Experimental results

SiC (hexagonal, given as specific gravity) | experimental | density 3.2 g/cm³
Mg1.9Fe0.1SiO4 (Pnma, olivine) | experimental | density 3.273 g/cm³
Be3Al2Si6O18 (beryl (aquamarine), natural gem) | experimental | density 2.72 g/cm³
Nb2O5 (given as specific gravity) | experimental | density 4.6 g/cm³
Al2TiO5 | experimental | density 3.7 g/cm³
B6O (R-3m, powder, B4C type) | experimental | density 2.64 g/cm³
Mg(OH)2 | experimental | density 2.37 g/cm³
FeS2 (Pnnm, marcasite, given as specific gravity) | experimental | density 4.92 g/cm³